Measured properties

## MnBi (0 K)
Experimental results
saturation moment per atom: 1.98 μB

## Fe (film, bct, 0.8 nm film on MgO(001), Au capped, 40 K)
Experimental results
saturation moment per atom: 2.2 μB

## Cr0.1Ni0.7Fe2.2O4 (Fd-3m, spinel, 10 K)
Experimental results
saturation moment per atom: 0.3599 μB

## CoFeAlO4 (Fd-3m, spinel, 0 K)
Experimental results
saturation moment per atom: 0.133 μB

## Ni0.925Sb0.075
Experimental results
saturation moment per atom: 0.24 μB

## MnB (low-temperature saturation value)
Experimental results
saturation moment per atom: 0.96 μB

## Fe2O3 (maghemite (γ), 0 K)
Experimental results
saturation moment per atom: 0.476 μB

## CaCu2.3Mn4.7O12 (Im-3, perovskite-related, cubic Im3, nominally CaCu3Mn4O12, composition from neutron refinement)
Experimental results
saturation moment per atom: 0.575 μB

## Nd2Co7B3 (P6/mmm)
Experimental results
saturation moment per atom: 0.592 μB

## NpOs2 (Laves)
Experimental results
saturation moment per atom: 0.17 μB

## Lu2Ni17 (possible nickel contamination, not corrected)
Experimental results
saturation moment per atom: 0.263 μB

## Ni0.5Zn0.5Fe2O4 (spinel)
Experimental results
saturation moment per atom: 0.743 μB

## GdCo3B2
Experimental results
saturation moment per atom: 1.15 μB

## Ni0.75Au0.25 (quenched solid solution, from saturation magnetisation extrapolated to 0 K, 0 K)
Experimental results
saturation moment per atom: 0.32 μB

## Li0.5Fe1.5GaO4 (quenched from 900 °C, 78 K)
Experimental results
saturation moment per atom: 0.343 μB

## Fe (Im-3m, film, bcc, 5.8 monolayers on Ag(001), Cu/Au capped, 4 K)
Experimental results
saturation moment per atom: 2.48 μB

## Co2CrIn (Fm-3m, L2_1, 5 K)
Experimental results
saturation moment per atom: 0.295 μB

## CoCr2O4 (spinel)
Experimental results
saturation moment per atom: 0.0257 μB

## Fe4N (Pm-3m, γ')
Experimental results
saturation moment per atom: 1.8 μB

## LuFe4B (P6/mmm, CeCo4B type, 4.2 K)
Experimental results
saturation moment per atom: 0.87 μB

## MnAs (P63/mmc, NiAs type, extrapolated to 0 K, 0 K)
Experimental results
saturation moment per atom: 1.7 μB

## YFe2 (crystalline compound, not amorphous)
Experimental results
saturation moment per atom: 1 μB

## CrO2 (powder)
Experimental results
saturation moment per atom: 0.653 μB

## Y2Fe14B (at 1 T, 4.2 K)
Experimental results
saturation moment per atom: 1.85 μB